Laboratory data

MnF2 (tetragonal) | experimental | magnetic order antiferromagnetic
Pr0.75Gd0.25B4 | experimental | magnetic order antiferromagnetic